- ZnSe (F-43m, zincblende): piezoelectric coefficient e14 (experimental) 0.049 C/m²
- SiO2 (quartz): piezoelectric coefficient e14 (experimental) 0.0406 C/m²
- GaAs (F-43m, zinc blende): piezoelectric coefficient e14 (experimental) -0.16 C/m²
- GaAs (cubic): piezoelectric coefficient e14 (experimental) 0.154 C/m²
- La3Ga5SiO14 (P321, langasite): piezoelectric coefficient e14 (experimental) -0.08 C/m²
- SiO2 (quartz): piezoelectric coefficient e14 (experimental) 0.0403 C/m²
- GaAs (F-43m, sphalerite): piezoelectric coefficient e14 (experimental) 0.15 C/m²
- InP (F-43m, zincblende): piezoelectric coefficient e14 (experimental) -0.083 C/m²
- SiO2 (α-quartz): piezoelectric coefficient e14 (experimental) -0.0406 C/m²
- La3Ga5SiO14 (langasite): piezoelectric coefficient e14 (experimental) 0.13 C/m²
- Bi12GeO20: piezoelectric coefficient e14 (experimental) 1.14 C/m²
- InAs (F-43m, zinc blende): piezoelectric coefficient e14 (experimental) -0.05 C/m²
- InP (cubic, magnitude only): piezoelectric coefficient e14 (experimental) 0.035 C/m²